| Crystal | $E_g$ (eV) |
|---|---|
| lithium metagermanate | 6.0 |
| Y2Ta2O5N2 | 2.2 |